compound & method & unit cell \\
\hline
Ba2MnMoO6 (Fm-3m, rock-salt-ordered double perovskite) & experiment & a = 8.18 Å \\
Er3Ni13B2 (P6/mmm, 298 K) & experiment & a = 4.94 Å \\
TaFeTe4 (β, after heating to 450 °C, coexisting with α phase) & experiment & c = 13.22 Å \\
YbIn2S4 (orthorhombic, subcell) & experiment & a = 10.4 Å, b = 10.52 Å, c = 6.18 Å \\
Ta2GaC (P63/mmc, Cr2AlC type) & experiment & c = 13.57 Å \\
VZn2O4 (Fd-3m, inverse spinel) & experiment & a = 8.38 Å \\
U3F12(H2O) & experiment & a = 12.16 Å, b = 11.85 Å, c = 8.54 Å \\
RhP2 (arsenopyrite, 298 K) & experiment & c = 5.84 Å \\
Sn17Zn7P22I8 (Pm-3n, powder, clathrate type-I) & experiment & a = 10.85 Å \\
Tl2Pt3TaS6 (hexagonal) & experiment & a = 11.84 Å, c = 18.91 Å \\
VO1.27 (body-centred tetragonal) & experiment & a = 16.62 Å, c = 16.52 Å \\
Ho2SiO4Se (orthorhombic) & experiment & a = 6.01 Å, b = 6.94 Å, c = 10.79 Å \\